## Na4AlBeSi4O12Cl (tugtupite, specific gravity, translucent faceted specimens)
Lab-measured results
density: 2.38 g/cm³

## Al6Si2O13 (298 K)
Lab-measured results
density: 3.15 g/cm³

## NH4H2PO4 (tetragonal, point group -42m, 293 K)
Lab-measured results
density: 1.803 g/cm³

## Mg2Al2SiO5(OH)4 (amesite)
Lab-measured results
density: 2.77 g/cm³

## Ag3AsS3 (proustite, specific gravity)
Lab-measured results
density: 5.55 g/cm³

## NbAl3
Lab-measured results
density: 4.5 g/cm³

## N2 (solid)
Lab-measured results
density: 1 g/cm³

## Nb2O5
Lab-measured results
density: 4.7 g/cm³